Values from experiment

By experiment, one obtains for Tc (hcp) a melting point of 2473 K. By experiment, one obtains for PdS a melting point of 1243 K. Measurements on La yield a melting point of 1190 K. Measurements on Fe (polycrystal, commercial-purity Armco iron) yield a melting point of 1811 K. By experiment, one obtains for KClO3 a melting point of 641.6 K. By experiment, one obtains for Bi2S3 (Pnma, orthorhombic) a melting point of 1036 K. By experiment, one obtains for Tb (Im-3m, β, bcc) a melting point of 1633 K. By experiment, one obtains for FeTiO3 a melting point of 1640 K. Measurements on Fe2SiO4 (orthorhombic) yield a melting point of 1470 K. By experiment, one obtains for Zn3P2 a melting point of 1513 K. Measurements on TaC yield a melting point of 4120 K. Measurements on F2 (solid, triple point) yield a melting point of 53.5 K. By experiment, one obtains for SnCl4 (triple point) a melting point of 239.9 K. By experiment, one obtains for As2Te3 (C2/m, monoclinic) a melting point of 648 K. By experiment, one obtains for CaSO4 a melting point of 1670 K. Measurements on AgNO3 yield a melting point of 485.2 K. Measurements on Ni (approximate) yield a melting point of 1728 K. Measurements on Nb2O5 yield a melting point of 1764 K. Measurements on TiO2 (P42/mnm, rutile, adopted value, between data in air and at high oxygen pressure) yield a melting point of 2130 K. Measurements on MgCe yield a melting point of 1013 K. Measurements on Cu2Te yield a melting point of 1400 K. By experiment, one obtains for AgTlTe2 a melting point of 560 K. Measurements on NF3 (solid, from plastic crystal phase) yield a melting point of 66.4 K. Measurements on Ti4O7 (probably incongruent) yield a melting point of 1950 K. Measurements on BaCl2 (β) yield a melting point of 1235 K. Measurements on Dy(NO3)3(H2O)4 (congruent) yield a melting point of 363 K. Measurements on ZrO2 yield a melting point of 2994 K. By experiment, one obtains for K (cubic) a melting point of 336.7 K. Measurements on CuAu yield a melting point of 1163 K. By experiment, one obtains for Nd a melting point of 1300 K. By experiment, one obtains for NaI a melting point of 923 K. Measurements on P4S3 (hexagonal) yield a melting point of 446 K.